Laboratory data

composition	resistivity (experimental) [μΩ cm]
Ti (P63/mmc, polycrystal, hcp, approximate, 295 K)	43